{"formula": "As2S3 (along b)", "source": "experimental", "static permittivity": 5.9}
{"formula": "NiO (Fm-3m, NaCl type)", "source": "experimental", "static permittivity": 12}